Experimental results

La2O3 | lab-measured | formation enthalpy -1796 kJ/mol
Pr2O3 (cubic, 298 K) | lab-measured | formation enthalpy -1827.6 kJ/mol
FeSi (298 K) | lab-measured | formation enthalpy -80.33 kJ/mol
EuTe | lab-measured | formation enthalpy -389.9 kJ/mol
SiO2(H2O) (amorphous) | lab-measured | formation enthalpy -1188 kJ/mol
Rb2CO3 (298 K) | lab-measured | formation enthalpy -1136 kJ/mol
CdS (298 K) | lab-measured | formation enthalpy -162 kJ/mol
Mg2SiO4 (ringwoodite, 298 K) | lab-measured | formation enthalpy -2127 kJ/mol
Nd2S3 (298.15 K) | lab-measured | formation enthalpy -1188 kJ/mol
NH4Cl (solid, 298 K) | lab-measured | formation enthalpy -315.1 kJ/mol
Cs2SO4 (Pnma, II, 298.15 K) | lab-measured | formation enthalpy -1442.6 kJ/mol
TiC (298 K) | lab-measured | formation enthalpy -183.1 kJ/mol